Q: What longitudinal speed of sound has been measured for SiC (P63mc, 6H, at 70 MHz, along c, 300 K)?
A: 13.26 km/s.